Q: What bulk modulus has been measured for C (graphite, isothermal, Reuss, from equation of state, 298 K)?
A: 32 GPa.

Q: What bulk modulus has been measured for Na0.62WO3 (cubic, adiabatic, from single-crystal elastic constants, 508 K)?
A: 219 GPa.

Task: give the experimental result for BaF2 (Fm-3m, fluorite, from stiffness constants).
Answer: bulk modulus 57 GPa

Task: give the experimental result for Ag (cubic, from single-crystal elastic constants, 293 K).
Answer: bulk modulus 104 GPa

Task: give the experimental result for NdB6 (200 K).
Answer: bulk modulus 205 GPa

Task: give the experimental result for MgSiO3 (orthorhombic perovskite, 298 K).
Answer: bulk modulus 246 GPa

Q: What bulk modulus has been measured for Nb (Im-3m, bcc, derived from single-crystal elastic constants, 298 K)?
A: 172 GPa.

Q: What bulk modulus has been measured for CeS?
A: 82 GPa.

Q: What bulk modulus has been measured for Ca3Cr2Si3O12 (Ia-3d, powder, uvarovite, Birch fit with B' fixed at 5, 298 K)?
A: 155 GPa.

Task: give the experimental result for Fe3Al2(SiO4)3 (almandine garnet, adiabatic).
Answer: bulk modulus 180 GPa

Task: give the experimental result for Mg1.7Fe0.22SiH0.16O4 (Fd-3m, ringwoodite, adiabatic, hydrous, 300 K).
Answer: bulk modulus 177 GPa

Q: What bulk modulus has been measured for KCl (0 K)?
A: 20 GPa.

Q: What bulk modulus has been measured for Au (isothermal, 160 K)?
A: 174 GPa.

Q: What bulk modulus has been measured for AgI (P63mc, B4, 295 K)?
A: 24 GPa.

Q: What bulk modulus has been measured for NaI (300 K)?
A: 16 GPa.

Task: give the experimental result for Ru (isothermal, 298 K).
Answer: bulk modulus 321 GPa